Experimental results

Ag (273 K) was studied experimentally, and its linear thermal expansion coefficient equals 19 10⁻⁶/K.
As measured, Mn (Fm-3m, γ, 273 to 1407 K) is found to have a linear thermal expansion coefficient of 46 10⁻⁶/K.
As measured, BeO (mean up to 600 C) is found to have a linear thermal expansion coefficient of 9.7 10⁻⁶/K.
As measured, Pb (commercial purity (chemical lead)) is found to have a linear thermal expansion coefficient of 30 10⁻⁶/K.
KBr (200 K) was studied experimentally, and its linear thermal expansion coefficient equals 35 10⁻⁶/K.
As measured, Al2O3 (ceramic, 99% alumina, typical engineering value) is found to have a linear thermal expansion coefficient of 8 10⁻⁶/K.
TiB2 was studied experimentally, and its linear thermal expansion coefficient equals 7.8 10⁻⁶/K.
TaC (ceramic, 298 to 773 K) was studied experimentally, and its linear thermal expansion coefficient equals 6.1 10⁻⁶/K.
Al2O3 (ceramic, 99.7% pure, 298 to 573 K) was studied experimentally, and its linear thermal expansion coefficient equals 6.5 10⁻⁶/K.
As measured, ThO2 (Fm-3m, ceramic, fluorite, 96% dense, 298 to 1123 K) is found to have a linear thermal expansion coefficient of 9 10⁻⁶/K.
In (tetragonal, along c, 400 K) was studied experimentally, and its linear thermal expansion coefficient equals -35 10⁻⁶/K.
As measured, Al2TiO5 (orthorhombic, along c) is found to have a linear thermal expansion coefficient of -2.6 10⁻⁶/K.